Laboratory data

[measured] Cr5S6: density = 4.261 g/cm³
[measured] K2SnCl6: density = 2.71 g/cm³
[measured] AmBe13: density = 4.399 g/cm³
[measured] AlP (300 K): density = 2.4 g/cm³
[measured] BeO (ceramic, commercial sintered ceramic): density = 2.9 g/cm³
[measured] Li5TiN3 (cubic): density = 2.42 g/cm³
[measured] PbAl2C2O8(H2O)4 (dundasite, specific gravity of mineral): density = 3.25 g/cm³
[measured] Mg2SiO4 (forsterite, theoretical density): density = 3.2 g/cm³
[measured] Ca65Al35 (amorphous): density = 1.9 g/cm³
[measured] TiO2 (I41/amd, anatase, mineral specific gravity): density = 3.9 g/cm³
[measured] NH4Br (Pm-3m, α, CsI type, 293 K): density = 2.436 g/cm³
[measured] KMgCl(SO4)(H2O)3 (C2/m, kainite): density = 2.15 g/cm³
[measured] Ti (polycrystal, annealed): density = 4.5 g/cm³
[measured] CuO (tenorite): density = 6.509 g/cm³
[measured] NiTi (austenite): density = 6.45 g/cm³
[measured] Ag2S (β, acanthite): density = 7.326 g/cm³
[measured] Ba3ZnNb2O9 (perovskite, theoretical density from lattice constants): density = 6.515 g/cm³
[measured] Tm: density = 9.315 g/cm³
[measured] CdGa2S4 (tetragonal chalcopyrite type, directly measured): density = 3.97 g/cm³
[measured] Cu (polycrystal, hard drawn, electrical conductor grade): density = 8.89 g/cm³
[measured] SiO2 (amorphous, fused silica fibre): density = 2.2 g/cm³
[measured] MoN (hexagonal, theoretical density): density = 9.18 g/cm³
[measured] AlO(OH) (Cmcm, boehmite, specific gravity): density = 3 g/cm³
[measured] LiAlSiO4 (low eucryptite, trigonal, 293 K): density = 2.67 g/cm³